Values from experiment

| formula | Curie-Weiss temperature [K], lab-measured |
|---|---|
| La0.6Sr1.4CoO4 (powder, K2NiF4 type, Curie-Weiss fit above 600 K) | -0 |
| Ga0.91Mn0.09N (P63mc, wurtzite, 9% Mn) | -12.5 |
| YbAlB4 (α, low-temperature Curie-Weiss fit, 6-15 K, 0.1 T, along c) | -29 |
| CsCrI3 (Curie-Weiss fit 77 to 300 K) | -163 |